- Al2TiO5 (ceramic, sintered ceramic, not fully dense, bulk density 3.32 g/cm3, 1073 K): thermal conductivity (lab-measured) 0.86 W/(m K)
- UO2 (Fm-3m, fluorite, 0% porosity, 1273 K): thermal conductivity (lab-measured) 3.3 W/(m K)
- CoSb3 (Im-3, polycrystal, skutterudite, hot-pressed, 98% dense, 298 K): thermal conductivity (lab-measured) 12 W/(m K)
- SiC (ceramic, insulating substrate material): thermal conductivity (lab-measured) 270 W/(m K)
- Si0.7Ge0.3 (p-type, doped thermoelectric alloy, 300 K): thermal conductivity (lab-measured) 4.9 W/(m K)
- Mg2SiO4 (ceramic, forsterite, sintered, 4-12% porosity, 373 K): thermal conductivity (lab-measured) 4.2 W/(m K)
- C (amorphous, glassy carbon, 293 K): thermal conductivity (lab-measured) 8.4 W/(m K)
- Pr (hexagonal): thermal conductivity (lab-measured) 12 W/(m K)
- YBa2Cu3O7 (melt-textured, in the basal plane, 295 K): thermal conductivity (lab-measured) 18 W/(m K)
- TiO1.1 (300 to 1100 K): thermal conductivity (lab-measured) 2.6 W/(m K)
- Bi (83 K): thermal conductivity (lab-measured) 26 W/(m K)
- Ti (373 K): thermal conductivity (lab-measured) 18 W/(m K)